Values from experiment

## CoSeO3(H2O)2 (P21/c, cobaltomenite, calculated from X-ray cell)
Lab-measured results
density: 3.42 g/cm³

## Mn3O4
Lab-measured results
density: 4.85 g/cm³